What is the band gap of Y2Fe14B? It has none, as it is a metal. Y2PdGe3 has a band gap of 0 eV. It is a metal. For Y2Rh3Sn5, the band gap is zero. YB2 has no band gap: it is a metal.